## MgSiO3 (enstatite, orthorhombic)
Measured results
unit cell: a = 8.829 Å, b = 18.22 Å, c = 5.192 Å

## PtSi (MnP type)
Measured results
unit cell: a = 5.595 Å, b = 3.603 Å, c = 5.932 Å